Measured properties

- CdBr2 (hexagonal, 298 K): formation enthalpy (lab-measured) -316.2 kJ/mol